Values from experiment

formula, source, unit cell
"Mn3Si2O5(OH)4 (powder, caryopilite 1T, natural mineral, orthogonal subcell of modulated structure)", experimental, "a = 5.69 Å, b = 9.85 Å, c = 7.27 Å"
Cu7.93GeS5.93Cl0.07 (orthorhombic), experimental, "a = 7.04 Å, b = 6.97 Å, c = 9.87 Å"
"Zn0.99Cd0.01 (P63/mmc, hcp (A3))", experimental, "a = 2.67 Å, c = 4.96 Å"
"ZnMn2O4 (I41/amd, hetaerolite)", experimental, "a = 5.72 Å, c = 9.24 Å"
Cr2S3 (rhombohedral), experimental, "a = 5.94 Å, c = 16.65 Å"
"PbSc0.5Ta0.5O3 (Pm-3m, cubic perovskite)", experimental, a = 4.08 Å
"CoBe12 (I4/mmm, ThMn12 type)", experimental, "a = 7.24 Å, c = 4.25 Å"
Te (286 K), experimental, "a = 4.45 Å, c = 5.92 Å"
"PtPb (P63/mmc, anti-NiAs type, 298 K)", experimental, "a = 4.26 Å, c = 5.47 Å"
"TiO2 (TiO2-II, product of high-pressure synthesis)", experimental, "a = 4.51 Å, b = 5.5 Å, c = 4.94 Å"
"Be2W (P63/mmc, MgZn2 type (C14))", experimental, "a = 4.45 Å, c = 7.29 Å"
"K7.2Eu3.6(SO4)9 (powder, monoclinic, unique axis c)", experimental, "a = 13.41 Å, b = 18.2 Å, c = 13.4 Å"
Ga, experimental, "a = 4.51 Å, b = 4.51 Å, c = 7.64 Å"
"Ca5(PO4)3OH (film, hydroxyapatite, RF-sputtered on Ti blasted with 50 um grit, Ca/P 1.79)", experimental, "a = 9.41 Å, c = 6.88 Å"
"Nd3Co13B2 (P6/mmm, 298 K)", experimental, c = 10.85 Å
Co(NO3)2(H2O)4, experimental, "a = 5.52 Å, b = 6 Å, c = 7.23 Å"
"Ca1.85P0.85Cl1.15 (Fm-3m, powder, NaCl type)", experimental, a = 5.82 Å
"Ti0.81Cr0.19B2 (ceramic, composition by EDX, 298 K)", experimental, "a = 3.02 Å, c = 3.2 Å"
LiAlSi2O6 (spodumene), experimental, "a = 9.45 Å, b = 8.39 Å, c = 5.21 Å"
"Ca2P2O7 (P41, β)", experimental, "a = 6.68 Å, c = 24.14 Å"
ZrI3 (β-TiCl3 type), experimental, a = 7.25 Å
"Er0.1La0.9Ba2Cu3O7 (powder, orthorhombic, oxygen content not determined, O7 nominal, 298 K)", experimental, "a = 3.88 Å, b = 3.92 Å, c = 11.75 Å"
TlBa2Ca2Cu3O9 (Tl-1223), experimental, a = 3.85 Å
As4S3 (α-dimorphite), experimental, "a = 9.12 Å, b = 7.99 Å, c = 10.1 Å"
Al2Si4O10(OH)2 (pyrophyllite), experimental, "a = 5.16 Å, b = 8.96 Å, c = 9.35 Å"
"PrInAu2 (Im-3m, powder, W type, disordered cubic subcell, annealed at 500 C)", experimental, a = 3.52 Å
Ga2PbGeSe6 (orthorhombic), experimental, "a = 47.13 Å, b = 7.58 Å, c = 12.16 Å"
"Ag2CdSnS4 (low-temperature orthorhombic, Pnm2_1, one of two possible cell assignments)", experimental, "a = 8.18 Å, b = 7.01 Å, c = 6.67 Å"
Cu2HgSnTe4 (tetragonal), experimental, a = 6.19 Å
"TiB2 (P6/mmm, AlB2 type)", experimental, c = 3.22 Å
"AgGa0.7In0.3Se2 (I-42d, chalcopyrite)", experimental, "a = 6.02 Å, c = 11.13 Å"
"KCN (P213, cubic)", experimental, a = 6.51 Å